Au was studied experimentally, and its transverse speed of sound equals 1.29 km/s. As measured, AlN (P63mc, wurtzite, derived from elastic constants, along [001]) is found to have a transverse speed of sound of 6.22 km/s. FeAl2O4 (Fd-3m, polycrystal, spinel, Hill average from single-crystal data) was studied experimentally, and its transverse speed of sound equals 4.42 km/s. As measured, Ca3Cr2(SiO4)3 (Ia-3d, uvarovite (garnet)) is found to have a transverse speed of sound of 4.89 km/s. As measured, LiGaO2 (along a) is found to have a transverse speed of sound of 3.31 km/s. Ni was studied experimentally, and its transverse speed of sound equals 3.13 km/s. Si (polarised along [1-10], along [110], 293 K) was studied experimentally, and its transverse speed of sound equals 4.67 km/s. SiO2 (quartz, slow shear wave, along a) was studied experimentally, and its transverse speed of sound equals 3.3 km/s. As measured, U is found to have a transverse speed of sound of 2.02 km/s. U was studied experimentally, and its transverse speed of sound equals 2.12 km/s. As measured, NaF (along [111]) is found to have a transverse speed of sound of 3.63 km/s. As measured, (Mn0.04Fe0.77Mg0.12Ca0.08)3Al2Si3O12 (Ia-3d, garnet, displacement along [010], along [100]) is found to have a transverse speed of sound of 4.55 km/s. As measured, BaO (along [100], 293 K) is found to have a transverse speed of sound of 2.4422 km/s. As measured, LiF (along [111], 293 K) is found to have a transverse speed of sound of 4.16 km/s. Zn (along c, 293 K) was studied experimentally, and its transverse speed of sound equals 2.31 km/s. Na2Al2Si3O10(H2O)2 (natrolite, displacement along [100], along [001]) was studied experimentally, and its transverse speed of sound equals 3.27 km/s.